K2Cu2Sn2Se6 exhibits a band gap of about 1.04 eV.

LaNi2Cu3 has a band gap of 0 eV. It is a metal.